formula	unit cell (measured)
Rb6C60 (Im-3, bcc)	a = 11.548 Å
NpNi2 (Fd-3m, cubic Laves phase (MgCu2 type))	a = 7.098 Å
La3S4 (I-43d, Th3P4 type)	a = 8.73 Å
Pb4La6(SiO4)6(OH)2 (P63/m, apatite)	a = 9.8 Å, c = 7.26 Å
NiS (R3m, millerite type, low-temperature phase)	a = 9.59 Å, c = 3.14 Å
Pr2O3 (hexagonal)	a = 3.858 Å, c = 6.012 Å
CoPt (P4/mmm, CuAu I type (L1_0), primitive tetragonal cell)	a = 2.682 Å
AlH((UO2)(PO4))4(H2O)40 (P42/n, uranospathite)	a = 7 Å, c = 30.02 Å
TiAl (P4/mmm, tetragonal P4/mmm, phase in multiphase Dy-doped Ti-Al alloy)	a = 2.826 Å, c = 4.074 Å
MnFe2O4 (spinel)	a = 8.52 Å
Th0.365Pu0.635O2 (298 K)	a = 5.469 Å
Mg2Zn11 (cP39)	a = 8.56 Å